Reported measurements

compound, source, unit cell
"FeAsS (arsenopyrite, natural crystal, slightly As-rich)", measured, c = 5.733 Å
"Sm0.5Ca0.5Mn0.925Co0.075O3 (powder, orthorhombic perovskite, 298 K)", measured, "a = 5.416 Å, b = 7.562 Å, c = 5.358 Å"
(NH4)2Ca2V10O28(H2O)16 (wernerbaurite), measured, "a = 9.709 Å, b = 10.272 Å, c = 10.599 Å"
Ru11B8 (orthorhombic), measured, "a = 11.6 Å, b = 11.34 Å, c = 2.83 Å"
"Bi2(Sr1.6La0.4)CuO6 (orthorhombic, unspecified oxygen excess delta)", measured, "a = 5.37 Å, b = 5.4 Å, c = 24.5 Å"
"HfGa3 (I4/mmm, TiAl3 type (DO22))", measured, a = 3.88 Å
RbHg11 (cubic), measured, a = 9.734 Å
TiAl (γ), measured, "a = 3.99 Å, c = 4.07 Å"
"InSe (R3m, rhombohedral)", measured, a = 4 Å
"CdY (Pm-3m, CsCl type, 298 K)", measured, a = 3.719 Å
Th2Ge, measured, "a = 7.412 Å, c = 6.08 Å"
Ca6Si6O17(OH)2 (xonotlite), measured, "a = 17.1 Å, b = 7.34 Å, c = 14.06 Å"
NH4VO3, measured, "a = 4.909 Å, b = 11.786 Å, c = 5.83 Å"
Ca2Mg(AsO4)2(H2O)2 (talmessite), measured, "a = 5.89 Å, b = 7.69 Å, c = 5.56 Å"
"Hg1.24TiS2 (monoclinic, incommensurate (3+1)-dimensional layered)", measured, "a = 5.922 Å, c = 8.862 Å"
"UIr2Ge2 (P4/nmm, HT modification, CaBe2Ge2 type)", measured, "a = 4.156 Å, c = 9.773 Å"
AgGaGe5Se12 (orthorhombic γ-phase), measured, c = 7.136 Å
"CuInS2 (I-42d, chalcopyrite)", measured, a = 5.523 Å
Li2MnF5, measured, "a = 10.016 Å, b = 4.948 Å, c = 7.408 Å"
Tl(PO3)3 (C form), measured, "a = 10.987 Å, b = 19.867 Å, c = 9.721 Å"
CsMnFeF6 (cubic), measured, a = 10.54 Å
"NiZr2 (cubic, rapidly quenched by melt spinning)", measured, a = 12.27 Å
Ti3SiC2 (P63/mmc), measured, a = 3.068 Å
"Fe7S8 (4C monoclinic pyrrhotite, Fe7+xS8, 46.4-47.3 at.% Fe)", measured, "a = 11.9 Å, b = 6.87 Å, c = 22.88 Å"